formula	density (measured) [g/cm³]
AgI (α (hexagonal), 303 K)	5.683
W (cubic)	19.3
NiBe	6.252
NaCaAlF6(H2O) (C2/c, pachnolite, measured specific gravity)	2.98
TcP4 (Pbca, r (orthorhombic), 298 K)	4.75
BaSiO3 (given as specific gravity)	4.4
LiB3O5	2.474
CdCr2Se4 (Fd-3m, spinel, X-ray density)	5.702
V5Si3	5.27
Na6K2Si6Al6O24(SO4)(H2O)2 (P63, pitiglianoite, measured specific gravity)	2.37
Gd2(SO4)3 (287.6 K)	4.139
Mg2MnO2(BO3) (Pbam, fredrikssonite)	3.8
Mg2SiO4 (forsterite, 298 K)	3.21
Fe3Al2(SiO4)3 (almandine garnet, natural mineral, given as specific gravity)	4.25
Te (A8, 293 K)	6.235
Mg3ClB7O13 (boracite, specific gravity of mineral)	2.95
Lu1.9Y0.1SiO5 (Ce-doped scintillator)	7.19
Be3Al2Si6O18 (beryl, specific gravity of natural mineral)	2.75
Ni6Co2(CO3)(OH)16(H2O)4 (comblainite)	3.05
Cu2Mn0.68Co0.32GeS4 (orthorhombic, X-ray density)	4.162
K2Cd(CN)4 (Fd-3m, H11 (spinel type))	1.847
Sr(ClO3)2 (orthorhombic, 293 K)	3.152
Lu2O3 (body-centred cubic)	9.42
Pb3Te0.5Ga3Ge2.5O14 (trigonal, calculated from X-ray cell)	6.821
FeBr2 (CdI2 type)	4.64
Ge (diamond cubic, 293 K)	5.32
Sm2O2SO4	6.45
CuHgSI (orthorhombic, low-temperature)	6.71
NH4ClO4 (I (cubic, high-temperature), 523 K)	1.73
BaCl2 (anhydrous)	3.86
Al3Ni5 (Cmmm)	6.7
NaCaB5O6(OH)6(H2O)5 (P-1, ulexite, specific gravity)	1.95